Measured properties

formula & method & unit cell \\
\hline
Pd (Fm-3m, synthetic) & experiment & a = 3.89 Å \\